As measured, CdTe (F-43m, sphalerite, clamped (constant strain), 77 K) is found to have a static permittivity of 9.7.
CdS (along c) was studied experimentally, and its static permittivity equals 10.
PbZrO3 (ceramic, doped with small amounts of MnO and CeO2, at 850 MHz) was studied experimentally, and its static permittivity equals 113.
PbSnO3 (ceramic, at 1 MHz, high dielectric loss, 293 K) was studied experimentally, and its static permittivity equals 12.
PbSc0.5Ta0.5O3 (film, sol-gel film, 298 K) was studied experimentally, and its static permittivity equals 4500.
Ba(Mg0.3333Ta0.5667W0.05Ti0.05)O3 (ceramic, microwave frequency) was studied experimentally, and its static permittivity equals 20.
InP (clamped) was studied experimentally, and its static permittivity equals 13.
PbTe was studied experimentally, and its static permittivity equals 400.
As measured, Pb3MgNb2O9 (ceramic, perovskite, under 5 MV/m bias field, along polarisation direction) is found to have a static permittivity of 3000.
(PbFe0.5Nb0.5O3)0.63(PbFe0.6667W0.3333O3)0.36(PbMg0.3333Nb0.6667O3)0.01 (ceramic, perovskite, 298 K) was studied experimentally, and its static permittivity equals 9610.
As measured, MgAl2O4 (Fd-3m, ceramic, spinel, at 1 MHz, ceramic of density 3.3 g/cm3, 298 K) is found to have a static permittivity of 8.
Pb3NiNb2O9 (ceramic, perovskite, 298 K) was studied experimentally, and its static permittivity equals 600.
BaTiO3 (ceramic, 3D printed by DLP, sintered) was studied experimentally, and its static permittivity equals 1350.
As measured, (K0.5Na0.5)0.95Li0.05Nb0.93Sb0.07O3 (ceramic, 001-textured, F001 91%) is found to have a static permittivity of 1390.
As measured, SiC (P63mc, 6H, from infrared, along c, 298 K) is found to have a static permittivity of 10.
BaGa0.8Fe11.2O19 (ceramic, M-type hexaferrite, radio frequency, sintered at 920 C with 3 wt% Bi2O3, about 4-7% porosity, 298 K) was studied experimentally, and its static permittivity equals 15.